Experimental results

Q: What electronic permittivity has been measured for CuInSe2 (I-42d, chalcopyrite, in the basal plane)?
A: 9.5.

Task: give the experimental result for BN (hexagonal, pyrolytic, in the basal plane, 298 K).
Answer: electronic permittivity 4.95

Q: What electronic permittivity has been measured for AgF (Fm-3m, rock salt)?
A: 2.9.